Measured properties

## Cu (cubic, from single-crystal elastic constants, 293 K)
Measured results
bulk modulus: 137.1 GPa

## SiO2 (amorphous, fused quartz, 298 K)
Measured results
bulk modulus: 37.3 GPa